As measured, CuAlS2 is found to have a band gap of 3.5 eV. As measured, CdSe (film, electrodeposited layer) is found to have a band gap of 1.9 eV. GaAs (F-43m, zincblende, direct, conduction band minimum at Gamma) was studied experimentally, and its band gap equals 1.43 eV. Cu0.5Pb1.75GeS4 (cubic) was studied experimentally, and its band gap equals 1.48 eV. As measured, GeSe (indirect, E parallel to a, along a, 300 K) is found to have a band gap of 1.07 eV. As measured, InAs0.2P0.8 (300 K) is found to have a band gap of 1.1 eV. ZnTe (F-43m, sphalerite, 298 K) was studied experimentally, and its band gap equals 2.26 eV. SnO (indirect, approximate) was studied experimentally, and its band gap equals 1.0 eV. GaSb (thermal gap, extrapolated to 0 K, 0 K) was studied experimentally, and its band gap equals 0.8 eV. As measured, AlN (P63mc, wurtzite, direct, approximate) is found to have a band gap of 6.1 eV. As measured, GaAs0.71P0.29 (film, direct, n~1e17 cm-3, optical, 295 K) is found to have a band gap of 1.77 eV. HgS (red form) was studied experimentally, and its band gap equals 2.1 eV.